Task: give the experimental result for Tl6Ge2Te6 (experimental density).
Answer: density 7.6 g/cm³

Q: What density has been measured for Pd (initial density of shock-wave sample)?
A: 12 g/cm³.

Q: What density has been measured for GdB6 (nominal MB6, borothermal reduction)?
A: 5.3 g/cm³.

Q: What density has been measured for EuB6 (cubic)?
A: 4.9 g/cm³.

Task: give the experimental result for Fe3O4 (magnetite, 298 K).
Answer: density 5.1 g/cm³

Q: What density has been measured for GeV4S8 (cubic, calculated from X-ray cell)?
A: 3.9 g/cm³.

Task: give the experimental result for PbS (galena, specific gravity).
Answer: density 7.6 g/cm³

Task: give the experimental result for Pb3Bi2S6 (xilingolite, directly measured).
Answer: density 7.1 g/cm³

Q: What density has been measured for Ca9.5(SiO4)(PO4)3(SO4)2F2 (hexagonal, calculated from X-ray cell)?
A: 3 g/cm³.

Task: give the experimental result for FeSb (hexagonal).
Answer: density 8.1 g/cm³

Q: What density has been measured for Hg4GeS6 (low-temperature monoclinic)?
A: 6.9 g/cm³.

Q: What density has been measured for MgSiO3 (enstatite)?
A: 3.2 g/cm³.